{"formula": "GaAs (hole trap HL12, hole emission activation energy, LPE, for Zn)", "source": "experimental", "defect level above the valence band [meV]": 270}
{"formula": "SiC (P63mc, 6H, acceptor, second of two levels, for Be, 300 to 1000 K)", "source": "experimental", "defect level above the valence band [meV]": 600}
{"formula": "GaN (film, acceptor, optical binding energy from donor-acceptor pair band, for Mg)", "source": "experimental", "defect level above the valence band [meV]": 265}
{"formula": "GaN (film, acceptor, for Mg, 60 K)", "source": "experimental", "defect level above the valence band [meV]": 224}
{"formula": "Si (acceptor, ground state, for In)", "source": "experimental", "defect level above the valence band [meV]": 160}
{"formula": "Ge (acceptor, ground state of split 1s level, for Be-H complex)", "source": "experimental", "defect level above the valence band [meV]": 11.29}
{"formula": "SiC (P63mc, 6H, deep acceptor, tentative assignment, thermal emission activation energy, for boron-native defect complex (D center))", "source": "experimental", "defect level above the valence band [meV]": 575}
{"formula": "SiC (β, acceptor, for Al)", "source": "experimental", "defect level above the valence band [meV]": 200}